## GaP (along [001], 300 K)
Measured results
longitudinal speed of sound: 5.847 km/s

## KBr (along [111], 293 K)
Measured results
longitudinal speed of sound: 2.84 km/s

## Hf0.9Y0.2O2.1 (Fm-3m, fluorite, Hill average of measured single-crystal constants, 298 K)
Measured results
longitudinal speed of sound: 5.996 km/s

## CaCO3 (R-3c, calcite, along theta=70 deg, phi=90 deg)
Measured results
longitudinal speed of sound: 7.55 km/s

## Al2O3 (isotropic average from single-crystal moduli, 800 K)
Measured results
longitudinal speed of sound: 10.65 km/s

## CaMg(CO3)2 (dolomite, isotropic polycrystalline average)
Measured results
longitudinal speed of sound: 7.34 km/s

## TiN
Measured results
longitudinal speed of sound: 9.4 km/s

## NaCl (along [100])
Measured results
longitudinal speed of sound: 4.78 km/s

## V (polycrystal, 293 K)
Measured results
longitudinal speed of sound: 6 km/s

## Fe2SiO4 (Pnma, fayalite, isotropic Hashin-Shtrikman average from measured single-crystal stiffnesses, 298 K)
Measured results
longitudinal speed of sound: 6.77 km/s

## Yb
Measured results
longitudinal speed of sound: 1.8 km/s

## CaMg(CO3)2 (R-3, dolomite)
Measured results
longitudinal speed of sound: 6.93 km/s